formula & method & bulk modulus [GPa] \\
\hline
CsBr (isothermal) & experiment & 14.4 \\
SnTe (Fm-3m, NaCl type, mean cation polyhedral modulus, equals crystal's by symmetry) & experiment & 42 \\
Ho (adiabatic, 293 K) & experiment & 40 \\
Bi (298 K) & experiment & 32 \\